{"formula": "NbC (fcc)", "source": "measured", "unit cell": "a = 4.46 Å"}
{"formula": "SrLi2Al4(PO4)4(OH)4 (palermoite)", "source": "measured", "unit cell": "a = 11.56 Å, b = 15.85 Å, c = 7.32 Å"}
{"formula": "Ra (Im-3m, bcc)", "source": "measured", "unit cell": "a = 5.15 Å"}
{"formula": "Co2Si (orthorhombic)", "source": "measured", "unit cell": "a = 4.92 Å, b = 3.74 Å, c = 7.11 Å"}
{"formula": "PtSe2 (P-3m1, trigonal, C6)", "source": "measured", "unit cell": "a = 3.72 Å, c = 5.06 Å"}
{"formula": "Al7Cr (orthorhombic, pseudo-hexagonal)", "source": "measured", "unit cell": "a = 19.99 Å, b = 34.51 Å, c = 12.47 Å"}
{"formula": "Fe2Si2O6 (clinoferrosilite)", "source": "measured", "unit cell": "a = 9.71 Å, b = 9.09 Å, c = 5.23 Å"}
{"formula": "Fe4N (γ', precipitates in nitrided R18 steel surface)", "source": "measured", "unit cell": "a = 3.78 Å"}